Experimental results

[measured] FePd0.8Pt0.2 (P4/mmm, film, L1_0, approximate, nearly constant across Fe(Pd,Pt) series, order degree about 0.8): saturation magnetisation = 1.5 T